CeRu4As12 possesses a band gap of 0.1 eV. The accepted value for the band gap of Ce2S3 is approximately 2.0 eV.